composition	superconducting temperature (measured) [K]
YBa2Cu3O7	90
La1.875Sr0.125CuO4 (powder)	34.8
Mo0.65Re0.35 (Pm-3n, A15)	15
K0.4MoS2 (2H, onset)	6.1
YBa2Cu2.7Ni0.3O6.88 (orthorhombic 1-2-3, zero resistance)	65
Ti2InC (P63/mmc, polycrystal, Cr2AlC type)	3.1
Th (fcc)	1.37
ErRh4B4 (re-entrant, upper transition)	8.7
Zr0.78Rh0.22 (amorphous, as-prepared, not annealed)	4.386
Tl2Ba2Ca2Cu3O10 (film, 2223, zero resistance)	117
Mo6Se8Yb (R-3, hR15)	6.2
Ru (hcp)	0.49
Mo77.5Si10B12.5 (amorphous)	7.03
RuSr2GdCu2O8 (ceramic, Ru1212, zero resistance, as-prepared)	17
V3Sn	4.3
Nb3Ge	23.7
Nb (bulk value)	9.2
Zr0.13Mo0.87B2 (approximate)	10
PrIr2Zn20 (Fd-3m, CeCr2Al20 type)	0.05
NbC0.83 (Fm-3m, B1, disordered carbon vacancies)	2.1
La1.87Sr0.13CuO4	31
Nb3Sn (film, chemical vapor deposited coating)	18
Rb2KC60 (fcc, sample 2 of 2, same nominal composition)	26.4
LaO0.89F0.11FeAs	28